Measured properties

SiC (P63mc, 6H, p-type, with Cu, 300 K) by measurement -> Schottky barrier for holes 1.22 eV
GaAs ((100) face, p-type, chemically etched surface, with Al, 300 K) by measurement -> Schottky barrier for holes 0.65 eV
GaSb (with Au) by measurement -> Schottky barrier for holes 0.07 eV
InP (in hydrogen, with Ru) by measurement -> Schottky barrier for holes 0.85 eV
CdTe (p-type, with Al) by measurement -> Schottky barrier for holes 0.54 eV
Si (p-type Si, with Au) by measurement -> Schottky barrier for holes 0.3 eV
GaAs (film, (100) face, p-type, MBE-grown, clean As-decapped surface, Fermi level above valence band edge after 10-20 A Al, with Al) by measurement -> Schottky barrier for holes 0.8 eV
GaAs (thick diode, with Al) by measurement -> Schottky barrier for holes 0.61 eV
Si3N4 (amorphous, film, with Au) by measurement -> Schottky barrier for holes 1.9 eV
Si ((100) face, epitaxial orthorhombic GdSi2, with GdSi2) by measurement -> Schottky barrier for holes 0.67 eV
GaP (interface Fermi level above valence band maximum, with Au) by measurement -> Schottky barrier for holes 0.94 eV
Si (p-type, sputtered TiN, after vacuum annealing at 600 C, with TiN) by measurement -> Schottky barrier for holes 0.55 eV